Experimental results

Task: give the experimental result for Yb3Sn2S7 (orthorhombic, incongruent).
Answer: melting point 877 °C

Task: give the experimental result for Mg12Nd.
Answer: melting point 552 °C

Q: What melting point has been measured for LiOH?
A: 471.2 °C.

Q: What melting point has been measured for KAg(NO3)2 (monoclinic)?
A: 125 °C.

Q: What melting point has been measured for MgO?
A: 2730 °C.

Q: What melting point has been measured for Cr2O3 (approximate)?
A: 2400 °C.

Q: What melting point has been measured for Na3ZrF7?
A: 850 °C.

Q: What melting point has been measured for TeO2?
A: 733 °C.

Task: give the experimental result for ThTe (Pm-3m, CsCl type, under 1 to 3 atm flowing inert gas).
Answer: melting point 1680 °C

Q: What melting point has been measured for Rb0.69Pb3.68Bi11.31Se21 (monoclinic)?
A: 680 °C.

Task: give the experimental result for SiO2 (liquidus of crystalline silica).
Answer: melting point 1723 °C

Q: What melting point has been measured for LuB2 (hexagonal)?
A: 2250 °C.

Task: give the experimental result for XeFSb2F11.
Answer: melting point 63 °C

Q: What melting point has been measured for Na2V12O30?
A: 658 °C.

Q: What melting point has been measured for Y3Al5O12 (Ia-3d, garnet, Nd-doped, about 1 at.%)?
A: 1950 °C.

Q: What melting point has been measured for Ti3Al (close-packed hexagonal)?
A: 1600 °C.

Q: What melting point has been measured for TiN (in hydrogen)?
A: 2947 °C.

Task: give the experimental result for P (black).
Answer: melting point 587.5 °C

Q: What melting point has been measured for Pu (ε, bcc)?
A: 640 °C.

Q: What melting point has been measured for Na7Zr6F31 (congruent)?
A: 525 °C.

Q: What melting point has been measured for KB5O8 (II)?
A: 760 °C.

Q: What melting point has been measured for W (bcc)?
A: 3370 °C.

Task: give the experimental result for HCl (solid).
Answer: melting point -115.5 °C

Q: What melting point has been measured for Fe (rounded to nearest 10 C)?
A: 1540 °C.

Task: give the experimental result for AlSb (cubic).
Answer: melting point 1065 °C

Q: What melting point has been measured for Pt0.861Cu0.139 (liquidus, Pt-5 wt% Cu)?
A: 1745 °C.

Task: give the experimental result for InI3.
Answer: melting point 208 °C

Q: What melting point has been measured for La (bcc)?
A: 918 °C.

Task: give the experimental result for H2O (ordinary hexagonal ice).
Answer: melting point 0 °C

Task: give the experimental result for ClOSO2F.
Answer: melting point -84.3 °C

Q: What melting point has been measured for In?
A: 156.61 °C.

Q: What melting point has been measured for PdS (tetragonal)?
A: 950 °C.